Values from experiment

Researchers measured GaAs (for Sn, 1333 to 1473 K) and found that its activation energy of diffusion is 2.5 eV. Researchers measured Fe (γ, for Fe) and found that its activation energy of diffusion is 2.8187 eV. When Al (for Al) is measured, the activation energy of diffusion is 1.3963 eV. When V (Im-3m, bcc, from Snoek relaxation time, dilute interstitial solute, for O) is measured, the activation energy of diffusion is 1.29 eV.